According to lab measurements, Cd10(PO4)6(OH)2 (P63/m, apatite) has a unit cell of a = 9.335 Å, c = 6.664 Å.
In the laboratory, RhGe4 (hexagonal, synthesised at 2.5 GPa) shows a unit cell of a = 6.19 Å, c = 7.802 Å.
In the laboratory, Pb3As4S9 (baumhauerite) shows a unit cell of a = 22.74 Å, b = 8.33 Å, c = 7.89 Å.
In the laboratory, Ag2SnAs6Se12 (trigonal) shows a unit cell of a = 3.812 Å.
In the laboratory, EuYb2Te4 (rhombohedral EuEr2Te4 type) shows a unit cell of a = 7.706 Å, c = 11.862 Å.
In the laboratory, CuFeS2 (I-42d, powder, chalcopyrite, stoichiometric) shows a unit cell of a = 5.285 Å, c = 10.412 Å.
In the laboratory, MnTa2O6 (columbite) shows a unit cell of b = 5.759 Å.
In the laboratory, Cu2Te (hexagonal superstructure) shows a unit cell of a = 12.54 Å, c = 21.71 Å.
According to lab measurements, YBa2Cu3O7 (ortho-I, 5 K) has a unit cell of a = 3.81 Å, b = 3.88 Å, c = 11.66 Å.
In the laboratory, ZrB2 (P6/mmm, AlB2 type) shows a unit cell of c = 3.533 Å.
In the laboratory, Mg1.5Al0.5Ni (Pm-3m, powder, cubic CsCl type, nanocrystalline, mechanically alloyed and annealed) shows a unit cell of a = 3.149 Å.
In the laboratory, Zr0.8Mn2.2 (P63/mmc, C14, baked) shows a unit cell of c = 8.149 Å.